Measured properties

Researchers measured Co (low-temperature term of two-exponential fit; ferromagnetic Q(1+0.032s^2), for Co, 923 to 1743 K) and found that its activation energy of diffusion is 270 kJ/mol.
Researchers measured Au0.928Cu0.072 (interdiffusion, for Cu, 659 to 827 K) and found that its activation energy of diffusion is 138 kJ/mol.